Reported measurements

When I2 (rhombic) is measured, the standard entropy is 116.14 J/(mol K).

When LiCl (cubic) is measured, the standard entropy is 59 J/(mol K).

When PbSO4 (Pnma, anglesite, 298 K) is measured, the standard entropy is 148.57 J/(mol K).

Researchers measured EuCl3 (hexagonal) and found that its standard entropy is 147 J/(mol K).